Values from experiment

| composition | density [g/cm³], experimental |
|---|---|
| Zn3(AsO3)2 (Pbam, reinerite) | 4.28 |
| LiSrAlF6 (P-31c, Cr3+-doped laser crystal) | 3.45 |
| Fe (polycrystal, electrolytic iron) | 7.9 |
| Er2Zr2O7 (ceramic, fluorite, theoretical density) | 7.471 |